Laboratory data

[experimental] BeSeO4(H2O)4 (at 486 nm, orthorhombic, greatest principal value): refractive index = 1.5
[experimental] Pb4O2SiO4 (at 589 nm, greatest principal value): refractive index = 2.4
[experimental] Ca2Zn(AsO4)2(H2O)2 (P-1, at 589 nm, gaitite, least principal value): refractive index = 1.7
[experimental] As2Se3 (amorphous, at 3000 nm): refractive index = 2.8